Reported measurements

| formula | diffusion prefactor D0 [cm²/s], measured |
|---|---|
| Ag2Se (α, for Ag, 421 to 673 K) | 0.00016 |